As measured, Lu (ideal, residual resistivity subtracted, 295 K) is found to have a resistivity of 53 μΩ cm.

Nb0.67Zr0.33 (polycrystal, alloy wire, 273 K) was studied experimentally, and its resistivity equals 50 μΩ cm.